Values from experiment

compound	Young's modulus (lab-measured) [GPa]
Ba (Im-3m, bcc (A2), 298 K)	12.85
Au (polycrystal, fcc, drawn fibre, 25 um diameter, tensile)	80
Cr (293 K)	289
SiO2 (quartz, along c)	107